Laboratory data

## Yb (Fm-3m, fcc)
Lab-measured results
Vickers hardness: 0.206 GPa

## Ni45Ti20Zr25Al10 (amorphous)
Lab-measured results
Vickers hardness: 7.91 GPa